Reported measurements

- Ca (α, 298.15 K): standard entropy (measured) 41.42 J/(mol K)
- TaN (298 K): standard entropy (measured) 41.8 J/(mol K)
- AgCN (298 K): standard entropy (measured) 107 J/(mol K)
- Rb (cubic, 298 K): standard entropy (measured) 77 J/(mol K)